Measured properties

Experiments find that SrTiO3 (isothermal, 298 K) has a bulk modulus of 176 GPa. Experiments find that W (bcc) has a bulk modulus of 323.2 GPa.